As measured, Dy (elastic) is found to have a Debye temperature of 183 K.
As measured, Ti3AlCN (312 MAX phase, elastic) is found to have a Debye temperature of 795 K.
Sm0.91Y0.09S (black, calorimetric) was studied experimentally, and its Debye temperature equals 268 K.
Fe (0 K limit, elastic) was studied experimentally, and its Debye temperature equals 477 K.
As measured, Pt (Fm-3m, fcc) is found to have a Debye temperature of 220 K.
As measured, La (low-temperature value) is found to have a Debye temperature of 142 K.
FeCl2 (effective value, from Fe-57 second-order Doppler shift) was studied experimentally, and its Debye temperature equals 200 K.
As measured, YB66 (Fm-3c, preliminary measurements, calorimetric) is found to have a Debye temperature of 1200 K.
As measured, Cu (high-temperature value, T > theta/5, calorimetric) is found to have a Debye temperature of 320 K.
As measured, Mo (Debye fit near T = 0.3 theta, calorimetric) is found to have a Debye temperature of 375 K.
Sb2Te3 (rhombohedral) was studied experimentally, and its Debye temperature equals 200 K.
As measured, CaF2 (from elastic constants at ordinary temperatures, elastic) is found to have a Debye temperature of 510 K.
LiF (low-temperature limit T to 0, calorimetric) was studied experimentally, and its Debye temperature equals 736 K.
Zn (low-temperature limit, calorimetric) was studied experimentally, and its Debye temperature equals 321 K.
As measured, N (solid, at T about half the Debye temperature, calorimetric) is found to have a Debye temperature of 70 K.
As measured, EuTe (Fm-3m, NaCl type) is found to have a Debye temperature of 140 K.
As measured, Ni (low-temperature limit, calorimetric) is found to have a Debye temperature of 456 K.
RbBr (Fm-3m, rock salt, from room-temperature elastic constants, Hill average, elastic, 295 K) was studied experimentally, and its Debye temperature equals 134 K.
W (mostly from low-temperature calorimetry) was studied experimentally, and its Debye temperature equals 400 K.
As measured, VO1.998 (powder, insulating phase, evaluated at 150 K, calorimetric, 150 K) is found to have a Debye temperature of 890 K.
As measured, C (Fd-3m, diamond, calorimetric) is found to have a Debye temperature of 2250 K.
As measured, Fe (fit where heat capacity is half the Dulong-Petit value, calorimetric) is found to have a Debye temperature of 420 K.
NaCl (calculated from elastic data, elastic) was studied experimentally, and its Debye temperature equals 320 K.
EuPd2Si2 (Mössbauer derived; crystalline, high temperature region) was studied experimentally, and its Debye temperature equals 215 K.